Measured properties

formula & method & refractive index \\
\hline
Si (amorphous, at 206.6 nm, sensitive to preparation and hydrogen content) & experiment & 1.1 \\